AsI3 (298 K) by measurement -> standard entropy 205 J/(mol K)
Be (298 K) by measurement -> standard entropy 10 J/(mol K)
Nd2O3 (hexagonal, 298.15 K) by measurement -> standard entropy 158.6 J/(mol K)
Na2Si2O5 (monoclinic, 298 K) by measurement -> standard entropy 164.4 J/(mol K)
MgOHCl (298 K) by measurement -> standard entropy 83.6 J/(mol K)
PbO (298 K) by measurement -> standard entropy 69.45 J/(mol K)
GeBi4Te7 (298 K) by measurement -> standard entropy 611 J/(mol K)
Cs (Im-3m, bcc, 298 K) by measurement -> standard entropy 85.2 J/(mol K)
ZrI3 (298 K) by measurement -> standard entropy 204.6 J/(mol K)
SnS (Pnma, B29, 298.15 K) by measurement -> standard entropy 77 J/(mol K)
PdCl2 (298 K) by measurement -> standard entropy 105 J/(mol K)
ZnWO4 (monoclinic, 298 K) by measurement -> standard entropy 129.7 J/(mol K)
CaO (cubic, 298 K) by measurement -> standard entropy 38.1 J/(mol K)
SrS (Fm-3m, B1, 298 K) by measurement -> standard entropy 68.2 J/(mol K)
CdSnP2 by measurement -> standard entropy 150.7 J/(mol K)
CoSn (298 K) by measurement -> standard entropy 71.6 J/(mol K)